Measured properties

Experiments find that Nb (first term of two-exponential fit, for Nb, 1354 to 2690 K) has a diffusion prefactor D0 of 0.015 cm²/s. Experiment gives Cu0.798Sn0.202 (polycrystal, for Cu, 897 to 1003 K) a diffusion prefactor D0 of 0.018 cm²/s. Experiments find that Ti (polycrystal, β, second of two Arrhenius terms, for Ti, 1173 to 1813 K) has a diffusion prefactor D0 of 1.09 cm²/s. Experiments find that Ca0.16Zr0.84O1.84 (16 mol% CaO, for Ca) has a diffusion prefactor D0 of 3.65 cm²/s. Experiment gives FeO1.09 (for Fe) a diffusion prefactor D0 of 0.0041 cm²/s. Experiment gives Ge (for Na, 973 to 1123 K) a diffusion prefactor D0 of 0.395 cm²/s. Experiments find that Ni0.94Al0.06 (disordered Ni-rich solid solution, interdiffusion, Boltzmann-Matano, for Al) has a diffusion prefactor D0 of 0.411 cm²/s. Experiment gives Mg (hexagonal, for Mg, along c) a diffusion prefactor D0 of 1 cm²/s.